Experimental results

CdGeAs2 (I-42d, chalcopyrite, 290 K) was studied experimentally, and its elastic constant C44 equals 42.1 GPa.

CdTe (cubic, constant electric field, 77 K) was studied experimentally, and its elastic constant C44 equals 19.57 GPa.